composition, source, vacancy migration energy [kcal/mol]
NaCl (for Na), measured, 17.7
Sn, measured, 15.7
PbBr2 (for Br), measured, 7
"CsCl (cation vacancy, for Cs)", measured, 14
"CsI (anion vacancy, for I)", measured, 7